Laboratory data

CePtSi3 (I4mm, BaNiSn3 type) | measured | unit cell a = 4.32 Å, c = 9.61 Å
Co3W (P63/mmc, DO19) | measured | unit cell a = 5.12 Å, c = 4.12 Å
SrFe0.925S0.075O3 (powder, cubic, oxygen-deficient (3-delta, delta unspecified), heated in O2) | measured | unit cell a = 3.87 Å
Rb0.88Mn(Fe(CN)6)0.96(H2O)0.5 (I-4m2, powder, tetragonal low-temperature phase, 100 K) | measured | unit cell a = 7.1 Å, c = 10.57 Å